Laboratory data

FeTiO3 (R-3, ilmenite, along a, 297 to 1323 K) by measurement -> linear thermal expansion coefficient 10 10⁻⁶/K
Zr (P63/mmc, α (hcp), along c) by measurement -> linear thermal expansion coefficient 6.4 10⁻⁶/K